Values from experiment

| compound | shear modulus [GPa], lab-measured |
|---|---|
| Al | 25 |
| KF (Fm-3m, rocksalt) | 17 |
| YS (Fm-3m, polycrystal, NaCl type) | 49 |
| GeS2 (amorphous, glass, listed for glass transition range) | 6.1 |
| Pt (298 K) | 63 |
| Ca3Fe2(SiO4)3 (andradite garnet) | 90 |
| BeO | 160 |
| Ti3SiC2 (312 MAX phase) | 139 |
| MgCd3 (P63/mmc, Voigt average from measured stiffnesses) | 11 |
| Tb (P63/mmc, α, hcp) | 23 |
| Nd (hexagonal) | 16 |
| Cu (polycrystal, oxygen-free copper, 99.9%) | 44 |
| Ni3Al | 73 |
| MgSiO3 (perovskite) | 184 |
| MgO (ceramic) | 137 |
| RbI (Fm-3m, rock salt, Hill average of measured single-crystal constants, 300 K) | 5 |